Measured properties

Experiment gives AlAs (F-43m, zincblende, 0 K) a band gap of 2.25 eV.
Experiments find that SiC (P63mc, 2H (wurtzite), indirect, excitonic gap (exciton binding energy not added), optical absorption, 4.2 K) has a band gap of 3.33 eV.
Experiment gives Rb1.9Sn4.8Bi10.3Se21 a band gap of 0.5 eV.
Experiments find that Al2O3 (amorphous, film, anodic oxide on Al) has a band gap of 7.0 eV.
Experiment gives AlN (P63mc, wurtzite, 298 K) a band gap of 6.3 eV.
Experiment gives Sn2S3 a band gap of 1.09 eV.
Experiment gives Hg2Cl2 a band gap of 3.5 eV.
Experiments find that Se (crystalline) has a band gap of 1.8 eV.
Experiments find that Li3AlN2 (cubic) has a band gap of 4.4 eV.
Experiments find that CuInS2 (film) has a band gap of 1.4 eV.
Experiment gives SiC (F-43m, 3C, indirect, 298 K) a band gap of 2.2 eV.
Experiments find that Cu3AsSe4 (famatinite, 298 K) has a band gap of 0.88 eV.